Values from experiment

composition	Seebeck coefficient (measured) [μV/K]
Cu (older Pb reference scale, 300 K)	1.83
TiGe	-4.9
GaN (film, 1e+18 carriers per cm³, n-type, Si-doped, in the basal plane, 300 K)	-224
K (273 K)	-12
Mg3Sb2 (polycrystal, 1.8e+18 carriers per cm³, p-type, ball milled, spark plasma sintered, 298 K)	320
Sb (in the basal plane, 373 K)	52.6
ScN (8.6e+19 carriers per cm³, n-type)	-39
Sr8Al9Ga7Si30 (7e+20 carriers per cm³, type VIII clathrate, n-type, 298 K)	-33